Measured properties

| compound | ferroelectric Curie temperature [°C], measured |
|---|---|
| ((Na0.5K0.5)(Nb0.93Sb0.07)O3)0.96(BaZrO3)0.02((Bi0.5Ag0.5)ZrO3)0.02 (ceramic, 001-textured, F001 98%) | 167 |
| Ba0.97Ho0.03Ti0.97Ho0.03O3 (ceramic, nominal composition, Ho on both Ba and Ti sites) | 131 |
| Pb2Bi4Ti5O18 | 262 |
| BaTiO3 (flux-grown, lowered by impurities, approximate) | 120 |
| BiFeO3 (R3c, alpha-beta transition) | 810 |
| BaTiO3 (film, 280 nm thick, (100)-oriented on LaNiO3-buffered Si, broad peak) | 100 |
| K0.8Na0.2NbO3 (tetragonal-cubic transition, at 10 kHz, along [001]) | 455 |
| (BiScO3)0.36(PbTiO3)0.64 (ceramic, morphotropic phase boundary composition) | 450 |
| Pb3NiNb2O9 (ceramic, perovskite) | -130 |
| Bi0.5Na0.5Ti0.95Mn0.05O3 (film, perovskite, permittivity maximum at 100 kHz, some pores) | 357 |
| BaTiO3 (ceramic, diffuse maximum at 1 kHz, submicron grains) | 125 |
| Bi9Ti3Fe5O27 | 830 |